Researchers measured Pb and found that its heat of fusion is 5.121 kJ/mol. When Si (Fd-3m, diamond) is measured, the heat of fusion is 46.5 kJ/mol.